Experiment gives URu3B2 (CeCo3B2-type superstructure, doubled a and c supercell) a unit cell of a = 10.95 Å, c = 5.934 Å. Experiment gives Ba4Ir1.45Ti1.55O10 (orthorhombic, Cmc2_1) a unit cell of a = 5.783 Å, b = 13.362 Å, c = 13.033 Å. Experiment gives Co0.63Ge0.37 (filled-up NiAs (B8) type) a unit cell of a = 3.918 Å, c = 4.979 Å. Experiment gives Li2CaAl4(PO4)4(OH)4 (bertossaite) a unit cell of a = 11.48 Å, b = 15.73 Å, c = 7.23 Å. Experiment gives Ti3GeC2 a unit cell of a = 3.09 Å, c = 17.76 Å. Experiments find that AuMg (Pm-3m, CsCl type (B2)) has a unit cell of a = 3.266 Å. Experiments find that ZnIn2S4 (polytype IIIc) has a unit cell of a = 3.85 Å, c = 37.02 Å. Experiment gives Ba6Ca6Mg(CO3)13 (R-3, benstonite) a unit cell of a = 18.28 Å, c = 8.652 Å.